Measured properties

- HgTlS2 (from photoconductivity spectral maximum, photoconductivity, 300 K): band gap (experimental) 1.2 eV
- AlSb (polycrystal, thermal gap, extrapolated to 0 K, 0 K): band gap (experimental) 1.6 eV
- ZnTe (approximate value): band gap (experimental) 2.2 eV
- Mg2SiO4 (Pnma, forsterite, approximate value, 298 K): band gap (experimental) 8.8 eV
- Si (amorphous, film, hydrogenated (a-Si:H), described as direct): band gap (experimental) 1.7 eV
- Si (indirect, zero-temperature value, 0 K): band gap (experimental) 1.2 eV
- Al2O3 (sapphire (alpha)): band gap (experimental) 9.5 eV
- ZnTe (F-43m, zinc blende, low temperature, transmission and reflectivity): band gap (experimental) 2.4 eV
- In0.9Ga0.1As (film, approximate, Si-doped n-type absorption layer, 298 K): band gap (experimental) 0.4 eV
- B12As2 (icosahedral): band gap (experimental) 3.2 eV
- SrTiO3 (perovskite): band gap (experimental) 3.3 eV
- SiC (3C, indirect; same value listed for 0 K and room temperature): band gap (experimental) 2.3 eV
- GaAs (0 K value of Varshni fit, 0 K): band gap (experimental) 1.5 eV
- GaN (F-43m, sphalerite, direct, 298 K): band gap (experimental) 3.3 eV
- SiC (P63mc, 4H, extrapolated to 0 K, 0 K): band gap (experimental) 3.3 eV
- B (β-rhombohedral, indirect, 298 K): band gap (experimental) 1.5 eV